Task: give the experimental result for Ca12Al14O33 (cubic, stable form).
Answer: density 2.7 g/cm³

Task: give the experimental result for Al2O3 (R-3c, corundum, from lattice parameters, 298 K).
Answer: density 4 g/cm³

Q: What density has been measured for SiC (approximate, crystalline)?
A: 3.2 g/cm³.

Task: give the experimental result for Pb10Zn(CrO4)6(SiO4)2F2 (P1, hemihedrite, measured specific gravity).
Answer: density 6.4 g/cm³

Task: give the experimental result for Si3N4 (whiskers).
Answer: density 3.2 g/cm³

Q: What density has been measured for TiBe2?
A: 3.3 g/cm³.

Q: What density has been measured for Cs2KRhF6 (Fm-3m, powder, elpasolite)?
A: 4.6 g/cm³.

Q: What density has been measured for SiO2 (quartz (point group 32))?
A: 2.6 g/cm³.

Task: give the experimental result for MnCl2(H2O)4 (P21/c, monoclinic).
Answer: density 2 g/cm³

Task: give the experimental result for GaK(SO4)2(H2O)12 (cubic).
Answer: density 1.9 g/cm³

Task: give the experimental result for MgBr2 (298 K).
Answer: density 3.7 g/cm³

Task: give the experimental result for NaBr(H2O)2.
Answer: density 2.2 g/cm³